Measured properties

| composition | elastic constant C12 [GPa], experimental |
|---|---|
| GaAs (77.4 K) | 56.6 |
| Y (P63/mmc, hcp, 300 K) | 28.5 |
| Zn (P63/mmc, hcp (Mg type)) | 31.1 |
| Fe0.951Si0.049 (adiabatic, 298 K) | 134.6 |
| CuCl (F-43m, sphalerite, 300 K) | 36.2 |
| Al (298 K) | 62.1 |
| CeO2 (Fm-3m, fluorite, 298 K) | 105 |
| Co2SiO4 (300 K) | 101.6 |
| SmS (Fm-3m, cubic) | 11 |
| Mg (P63/mmc, hcp, 298 K) | 25.6 |
| W (Im-3m, bcc, adiabatic, 300 K) | 204.53 |
| Si (Fd-3m, diamond cubic) | 65.23 |
| Mg1.7Fe0.22SiH0.16O4 (Fd-3m, hydrous ringwoodite (γ)) | 115 |
| BaF2 (Fm-3m, CaF2 type, 295 K) | 38.54 |
| Li (adiabatic, 195 K) | 11.25 |
| Ho (hexagonal, 298 K) | 25.6 |
| LiIO3 (α) | 31.9 |
| NH4H2PO4 (293 K) | 4 |
| InSb (adiabatic, 298 K) | 36.5 |
| NaAl11O17 (beta alumina) | 143 |
| MgAl2O4 (Fd-3m, spinel, adiabatic, synthetic crystal, 298 K) | 155.4 |
| Si (diamond cubic, p-type, 410 ohm cm, 298 K) | 63.9 |
| GaSb (cubic, 298 K) | 40.33 |
| Si | 64.98 |
| NaI (cubic) | 9.12 |
| SiO2 (amorphous, quartz glass) | 16.1 |
| CeB6 (200 K) | 16 |
| MgO (Fm-3m, rocksalt) | 93 |
| RbI (Fm-3m, rock salt) | 3.75 |
| Cu0.72Zn0.28 (α, 72% Cu) | 111 |